Energy gap
- PbCO3: 4.4 eV
- CF0.5: 2.2 eV
- Bi2O2NCN: 1.8 eV
- Nb2SC: 0 eV